Measured properties

[experimental] AlAs (F-43m, zincblende): Debye temperature = 450 K
[experimental] Na (approximate, rounded value): Debye temperature = 160 K
[experimental] Au (Fm-3m, fcc, approximate, calorimetric): Debye temperature = 170 K
[experimental] InP (F-43m, zincblende, 0 K): Debye temperature = 321 K
[experimental] YBa2Cu3O7 (p-type): Debye temperature = 380 K
[experimental] Fe (fit to entire heat capacity curve, calorimetric): Debye temperature = 453 K
[experimental] Ag (from heat capacity at moderate temperatures, calorimetric): Debye temperature = 220 K
[experimental] Sn (polycrystal, from polycrystalline elastic constants, isotropic averaging, elastic): Debye temperature = 185 K